For LaTiO3, the band gap is about 0.2 eV.

Gd2Ti2O7 exhibits a band gap of 3.5 eV.

The band gap of Cu3TiO4 is 2.15 eV.

For TiGa3, the band gap is zero.